Measured properties

[experimental] BeO (P63mc, bromellite): Debye temperature = 1280 K
[experimental] Ba8Al16Si30 (clathrate type-I, resistivity): Debye temperature = 300 K
[experimental] Tl (low-temperature limit, calorimetric): Debye temperature = 78.5 K
[experimental] Ti (fitted to heat capacity near half the Dulong-Petit value, calorimetric): Debye temperature = 400 K
[experimental] KBr (limit T to 0 K, elastic, 0 K): Debye temperature = 172.8 K
[experimental] Al2O3 (300 K): Debye temperature = 873 K
[experimental] LiF (Fm-3m, NaCl structure, low-temperature limit, calorimetric, 0 K): Debye temperature = 737 K
[experimental] LaMnO3 (from low-temperature T^3 term, calorimetric): Debye temperature = 516 K
[experimental] Al2O3 (R-3c, sapphire, approximate value): Debye temperature = 980 K
[experimental] W (effective value at T near half the Debye temperature, calorimetric): Debye temperature = 315 K
[experimental] RbI (0 K): Debye temperature = 103 K
[experimental] MnF2 (P42/mnm, rutile, Hill average of single-crystal constants, elastic, 300 K): Debye temperature = 402.7 K
[experimental] Zn (hcp, 0 K): Debye temperature = 316 K
[experimental] Ar (solid, representative value): Debye temperature = 85 K
[experimental] Mg: Debye temperature = 400 K
[experimental] ZrN (Fm-3m, B1, computed per mole of metal atoms only, calorimetric): Debye temperature = 515 K
[experimental] Pb (Debye fit near T = 0.3 theta, calorimetric): Debye temperature = 85 K
[experimental] CdSe (at 0 K): Debye temperature = 181.7 K
[experimental] Cr (Im-3m, bcc, 298 K): Debye temperature = 485 K
[experimental] Al (low-temperature limit, calorimetric): Debye temperature = 433 K
[experimental] Ni (low-temperature limit, calorimetric, 1 to 19 K): Debye temperature = 456 K
[experimental] Al (Fm-3m, fcc, calorimetric, 0 K): Debye temperature = 423 K
[experimental] Mn (β, from data between one third of the Debye temperature and the Debye temperature, resistivity): Debye temperature = 330 K
[experimental] Cu (from T^3 law near 0 K, calorimetric): Debye temperature = 343 K
[experimental] Fe (low-temperature limit, calorimetric): Debye temperature = 464 K
[experimental] Au (Bloch-Grüneisen fit to resistivity, resistivity): Debye temperature = 175 K
[experimental] C (Fd-3m, diamond, effective value at T, natural type Ia, calorimetric, 600 K): Debye temperature = 1874 K
[experimental] Cr (Im-3m, α, bcc): Debye temperature = 585 K
[experimental] CdS (P63mc, wurtzite, elastic): Debye temperature = 219.32 K
[experimental] Cd2Re2O7 (α-pyrochlore): Debye temperature = 458 K
[experimental] ZnSb (orthorhombic, 80 K): Debye temperature = 225 K
[experimental] As (measured at about half the Debye temperature): Debye temperature = 282 K